composition	bulk modulus (measured) [GPa]
Mg1.8Fe0.2SiO4 (Pnma, olivine, isothermal, 1500 K)	101
KCa2Nb3O10 (powder, orthorhombic, nonhydrostatic compression, no pressure medium)	68
BaF2 (adiabatic)	58
Al (isothermal)	72
NaCl (from single-crystal elastic constants, 298 K)	24
NaCl (isothermal, 600 K)	18
Al (140 K)	79
Li2O (anticotunnite)	188